{"formula": "Al (Fm-3m, fcc, 273 K)", "source": "measured", "resistivity [μΩ cm]": 2.6}